{"formula": "PbZr0.44Ti0.44Nb0.08Zn0.02Sn0.02O3 (ceramic, perovskite, 0.5 wt.% MnO2 added)", "source": "experimental", "ferroelectric Curie temperature [°C]": 320}